{"formula": "InSb (electrical (thermal) gap, conductivity versus temperature)", "source": "lab-measured", "band gap [eV]": 0.2}
{"formula": "CuGaTe2", "source": "lab-measured", "band gap [eV]": 1.2}
{"formula": "AlN (P63mc, wurtzite, 300 K)", "source": "lab-measured", "band gap [eV]": 6.2}
{"formula": "Ne (solid)", "source": "lab-measured", "band gap [eV]": 21.5}
{"formula": "GaAs (direct, 90 K)", "source": "lab-measured", "band gap [eV]": 1.5}
{"formula": "K3Ta3B2O12 (powder, solid-state synthesis)", "source": "lab-measured", "band gap [eV]": 4.2}
{"formula": "Sm2Pb4Se7 (cubic)", "source": "lab-measured", "band gap [eV]": 1.2}
{"formula": "GaAs (cubic (Td), direct)", "source": "lab-measured", "band gap [eV]": 1.5}
{"formula": "ZnS", "source": "lab-measured", "band gap [eV]": 3.6}
{"formula": "(Cs6Br)2Cs5Ga15Ge9Se48 (tetragonal)", "source": "lab-measured", "band gap [eV]": 2.8}
{"formula": "Cu2BaSnSeS3", "source": "lab-measured", "band gap [eV]": 1.8}
{"formula": "CuFeO2", "source": "lab-measured", "band gap [eV]": 1.5}